BaF2 (Fm-3m, fluorite, for F) was studied experimentally, and its Frenkel pair formation energy equals 180 kJ/mol.